Laboratory data

compound, source, superconducting temperature [K]
HgBa2CuO4 (optimally doped), measured, 98